formula & method & saturation magnetostriction [10⁻⁶] \\
\hline
(MnO)57(Fe2O3)43 (nominal oxide composition, along [100], 300 K) & experiment & -43 \\
Fe0.83Ga0.17 (polycrystal, zone-melted 10 mm rod, along rod axis, good <001> texture, no prestress) & experiment & 160 \\